Experimental results

compound, source, unit cell
Mg (powder), measured, "a = 3.214 Å, c = 5.215 Å"
"Cr3Si (Pm-3n, A15)", measured, a = 4.558 Å
HoNa3(P3O9)2(H2O)9 (R-3c), measured, "a = 30.95 Å, c = 12.901 Å"
"Rh0.808W0.192 (P63/mmc, hcp epsilon)", measured, "a = 2.708 Å, c = 4.328 Å"
Co3Rb2(P2O7)2, measured, "a = 13.25 Å, b = 7.248 Å, c = 7.213 Å"
SiO2 (low tridymite), measured, "a = 30.08 Å, c = 49.08 Å"
ThNi (ThNi type), measured, "a = 14.51 Å, b = 4.31 Å, c = 5.73 Å"
"YBa2(Cu0.985Fe0.015)3O7 (orthorhombic, oxygen content 7-delta)", measured, "a = 3.822 Å, b = 3.887 Å, c = 11.682 Å"
Ba2SiSe4 (monoclinic), measured, "a = 9.184 Å, b = 7.033 Å, c = 6.872 Å"
"Bi1.7Pb0.3Sr2Ca2Cu3O10 (film, Bi-2223, as-grown film on MgO with impurity phases, nominal composition)", measured, c = 37.5 Å
"Si(V0.9Mo0.1)3 (Pm-3n, A15)", measured, a = 4.732 Å
"YbFeB4 (YCrB4 type, 298 K)", measured, a = 5.847 Å